Experimental results

In the laboratory, MgO (ceramic, typical value) shows a thermal conductivity of 30 W/(m K). According to lab measurements, Mg2SiO4 (forsterite, 773 K) has a thermal conductivity of 3.1 W/(m K). In the laboratory, BAs (ambient pressure, higher-conductivity sample of two) shows a thermal conductivity of 480 W/(m K). According to lab measurements, Sm (trigonal) has a thermal conductivity of 13 W/(m K).